Reported measurements

| compound | Poisson's ratio, lab-measured |
|---|---|
| Si3N4 (298 K) | 0.24 |
| Ge (stress along [010], transverse strain along [001], along [010], 300 K) | 0.27 |
| Si ((111) face, maximum value for (111)) | 0.262 |
| Ce | 0.248 |
| Mg2SiO4 (isotropic aggregate average, 1000 K) | 0.245 |
| Cu (polycrystal, fcc, annealed bar) | 0.35 |
| Be (polycrystal, vacuum hot-pressed, hot extruded, 297 K) | 0.024 |
| Si3N4 (ceramic, α) | 0.22 |
| Fe (α, bcc) | 0.28 |
| Sm (rhombohedral, 300 K) | 0.274 |
| Fe (polycrystal, 293 K) | 0.28 |
| W (Im-3m, bcc) | 0.28 |